composition, source, density [g/cm³]
Cs0.46Sn2.46Bi11.54Se20 (monoclinic), experimental, 7.106
TiB, experimental, 4.56
"MnGa2S4 (C2/c, α)", experimental, 3.6
CrN, experimental, 6.18
"CoSO4(H2O)7 (monoclinic, 298 K)", experimental, 1.948
"Pb3O4 (tetragonal, 293 K)", experimental, 8.79
Hf (initial density of shock samples), experimental, 13.16
"Pr (P63/mmc, double hexagonal, 298 K)", experimental, 6.772